Reported measurements

compound	shear modulus (experimental) [GPa]
Al3Ti (I4/mmm, polycrystal, tI8, average of single-crystal constants)	93
(SnS)1.2(TiS2)2 (polycrystal, textured, interlayer shear, from slower transverse mode, in the basal plane)	9.6
Mo (polycrystal, 293 K)	134
Sm0.91Y0.09S (Fm-3m, NaCl type, along [110])	38.38
Cd	24.1
Fe0.9915Co0.0085 (minor C, Si, Mn, 0.27% Ni impurities, 298 K)	82.13
Cr	115.3
SiO2 (amorphous, fused silica, isotropic glass, 298 K)	31
Lu	27.1
Tb (α, 298 K)	22.1
Zn (293 K)	43
Zn (resolved on {0001}<10-10>, 1/(4 S1313) from elastic compliances, along [10-10], 298 K)	38